Measured properties

Experiments find that Co has a heat of fusion of 16 kJ/mol.
Experiment gives FeO a heat of fusion of 31 kJ/mol.
Experiment gives WO3 (tet3) a heat of fusion of 73 kJ/mol.
Experiments find that NaFeO2 has a heat of fusion of 49 kJ/mol.
Experiments find that Re has a heat of fusion of 34 kJ/mol.
Experiment gives LiNO3 a heat of fusion of 26 kJ/mol.
Experiment gives S a heat of fusion of 1.7 kJ/mol.
Experiments find that Rh has a heat of fusion of 27 kJ/mol.